## SiO2 (quartz, right-handed quartz, 298 K)
Measured results
elastic constant C14: 18 GPa

## SiO2 (α-quartz, isothermal, constant electric field, left-handed quartz, 298 K)
Measured results
elastic constant C14: -18 GPa

## SiO2 (α, 298 K)
Measured results
elastic constant C14: -18 GPa

## SiO2 (quartz, 293 K)
Measured results
elastic constant C14: 17 GPa

## AlPO4
Measured results
elastic constant C14: -12 GPa

## NaNO3 (R-3c, nitratine, 298 K)
Measured results
elastic constant C14: 7.5 GPa

## SiO2 (α-quartz)
Measured results
elastic constant C14: 17 GPa

## LiTaO3 (constant field, 298 K)
Measured results
elastic constant C14: -11 GPa